Laboratory data

Task: give the experimental result for Al (fcc).
Answer: elastic constant C12 61 GPa

Task: give the experimental result for CdS (P63mc, B4 (α-ZnS type), 300 K).
Answer: elastic constant C12 52.08 GPa

Task: give the experimental result for C (Fd-3m, diamond, natural isotopic composition, 1.1% 13C).
Answer: elastic constant C12 127 GPa

Q: What elastic constant C12 has been measured for FeSiO3 (ferrosilite (orthorhombic pyroxene), 298 K)?
A: 84 GPa.

Q: What elastic constant C12 has been measured for InSb?
A: 36.5 GPa.

Q: What elastic constant C12 has been measured for CdSe?
A: 46.1 GPa.

Q: What elastic constant C12 has been measured for Ge (Fd-3m, diamond)?
A: 50.9 GPa.

Task: give the experimental result for YbB6 (200 K).
Answer: elastic constant C12 81 GPa

Q: What elastic constant C12 has been measured for H2 (solid, deuterium (D2), 4.2 K)?
A: 0.29 GPa.

Task: give the experimental result for LiBr (295 K).
Answer: elastic constant C12 18.7 GPa

Task: give the experimental result for GaP (F-43m, zincblende).
Answer: elastic constant C12 63 GPa

Q: What elastic constant C12 has been measured for NaNH4SeO4(H2O)2 (orthorhombic, 293 K)?
A: 8.26 GPa.